In the laboratory, ZnBr2(NH3)4 shows a formation enthalpy of -808 kJ/mol.

According to lab measurements, WCl4 has a formation enthalpy of -469 kJ/mol.